Experimental results

[experimental] Cu: heat capacity = 25.8 J/(mol K)
[experimental] Sc (mean over 0-100 C, 273 to 373 K): heat capacity = 25.2 J/(mol K)